Measured properties

Ag7PbP3S12 (hexagonal, 485 K) by measurement -> unit cell a = 10.721 Å, c = 10.083 Å
Mn (α, cubic) by measurement -> unit cell a = 8.903 Å
Al2S3 (β, disordered wurtzite-like) by measurement -> unit cell c = 5.829 Å
Rb3Sb (P63/mmc, Na3As type) by measurement -> unit cell a = 6.29 Å, c = 11.17 Å
NbN0.88 (Fm-3m, B1 (NaCl)) by measurement -> unit cell a = 4.383 Å
Ta0.84W0.16 (Im-3m, A2 (bcc)) by measurement -> unit cell a = 3.28 Å
Mg1.8Fe0.4Ti0.8O4 (Fd-3m, spinel, slowly cooled sample) by measurement -> unit cell a = 8.436 Å
Li1.6PbTi2S5 (orthorhombic) by measurement -> unit cell a = 23.26 Å, b = 5.88 Å, c = 35.9 Å